compound & method & density [g/cm³] \\
\hline
LaF3 (given as specific gravity) & experiment & 5.9 \\
In18Sn7S34 (orthorhombic, experimental density) & experiment & 5 \\
NaNO3 (R-3c, soda niter, from X-ray cell) & experiment & 2.3 \\
K2MnF6 (P63mc, hexagonal) & experiment & 3.1 \\
Ni(OH)2 & experiment & 3.9 \\
FeAsO4(H2O)2 (scorodite, printed as specific gravity) & experiment & 3.2 \\
AlN (ceramic, pore-free, grain boundary phase eliminated) & experiment & 3.3 \\
WO3 (monoclinic) & experiment & 7.2 \\
Ni0.78Cr0.22 (composition converted from weight percent) & experiment & 8.4 \\
CaTiSiO5 (sphene, specific gravity of mineral) & experiment & 3.5 \\
AlOOH (boehmite) & experiment & 3 \\
Pb (fcc, 298 K) & experiment & 11 \\
H2S2O7 (293 K) & experiment & 1.9 \\
YN & experiment & 5.9 \\
Bi2Se2Te (skippenite, calculated from X-ray cell) & experiment & 7.9 \\
AlN (theoretical (full) density) & experiment & 3.3 \\
Ho (at STP) & experiment & 8.8 \\
RbHSO4 (orthorhombic, 289 K) & experiment & 2.9 \\
Yb (Fm-3m, fcc, 298 K) & experiment & 7 \\
Ag0.879Pt0.121 (polycrystal, annealed) & experiment & 12 \\
NiAs (niccolite) & experiment & 7.8 \\
K2S2O6 & experiment & 2.3 \\
Y2Pb(SiS4)2 (from X-ray cell) & experiment & 3.9 \\
Gd2O3 (Ia-3, cubic D5_3) & experiment & 7.4 \\
Be3Al2Si6O18 (beryl, natural aquamarine, specific gravity) & experiment & 2.7 \\
K2Mg2(SO4)3 (langbeinite) & experiment & 2.8 \\
Fe3C (Pnma, cementite) & experiment & 7.7 \\
Sm (printed as specific gravity) & experiment & 7.5 \\
MgSrB2O5 (P21/c, calculated from X-ray cell) & experiment & 3.5 \\
ErAl2 & experiment & 6.2 \\
Ti (approximate average value, 277 K) & experiment & 4.5 \\
PbTe (1073 K) & experiment & 7.8 \\